Ca3N2 (cubic, 298 K) | measured | standard entropy 108 J/(mol K)
CdSe (α, 298 K) | measured | standard entropy 86 J/(mol K)
KIO4 (298 K) | measured | standard entropy 176 J/(mol K)
Th(NO3)4(H2O)5 (298 K) | measured | standard entropy 543 J/(mol K)
CrS (monoclinic, 298 K) | measured | standard entropy 64 J/(mol K)
K2SO4 (298 K) | measured | standard entropy 176 J/(mol K)
SiO2 (low tridymite, 298 K) | measured | standard entropy 44 J/(mol K)
LiBH4 (298 K) | measured | standard entropy 76 J/(mol K)
Ca2Mg5Si8O22(OH)2 (tremolite, 298.15 K) | measured | standard entropy 545 J/(mol K)
Al2SiO5 (andalusite, 298.15 K) | measured | standard entropy 91 J/(mol K)
Ca4Al2(SO4)(OH)12(H2O)3 (AFm, 298 K) | measured | standard entropy 704 J/(mol K)
Ce2O3 (298 K) | measured | standard entropy 151 J/(mol K)
BI3 (298 K) | measured | standard entropy 227 J/(mol K)
ThS2 (Pnma, 298.15 K) | measured | standard entropy 96 J/(mol K)
Li2TiO3 (298.15 K) | measured | standard entropy 92 J/(mol K)
P (crystalline reference form, 298 K) | measured | standard entropy 41 J/(mol K)
AgI (298 K) | measured | standard entropy 115 J/(mol K)
CoF2 (298 K) | measured | standard entropy 82 J/(mol K)
NaCa2Mg4Al3Si6O22(OH)2 (pargasite, 298 K) | measured | standard entropy 582 J/(mol K)
CdSe (P63mc, wurtzite (α), 298.15 K) | measured | standard entropy 86 J/(mol K)
CaBr2 | measured | standard entropy 130 J/(mol K)
BeAl2O4 | measured | standard entropy 66 J/(mol K)
PbO (298 K) | measured | standard entropy 67 J/(mol K)
Ag2WO4 (298 K) | measured | standard entropy 205 J/(mol K)
TiCl3 (298.15 K) | measured | standard entropy 140 J/(mol K)
S (orthorhombic, 298 K) | measured | standard entropy 32 J/(mol K)
Co (Fm-3m, fcc, 298 K) | measured | standard entropy 31 J/(mol K)
PuSe (298 K) | measured | standard entropy 92 J/(mol K)
OsO2 (P42/mnm, tetragonal, 298 K) | measured | standard entropy 52 J/(mol K)
ZrI4 (cubic) | measured | standard entropy 257 J/(mol K)
Ho (P63/mmc, hcp, 298 K) | measured | standard entropy 75 J/(mol K)
TiBr3 (298 K) | measured | standard entropy 182 J/(mol K)